Measured properties

GaN (along c) | measured | electron mass 0.2 m_e
InP | measured | electron mass 0.076 m_e
CdS (zincblende and wurtzite not distinguished, 300 K) | measured | electron mass 0.2 m_e
CdSe (in the basal plane) | measured | electron mass 0.12 m_e